Laboratory data

[experimental] Ag (polycrystal, well annealed, 293 K): resistivity = 1.6 μΩ cm
[experimental] Ni (ideal resistivity, 77 K): resistivity = 0.5 μΩ cm
[experimental] In (ideal resistivity, 250 K): resistivity = 7.13 μΩ cm
[experimental] Bi (electrical conductivity, 273 K): resistivity = 100 μΩ cm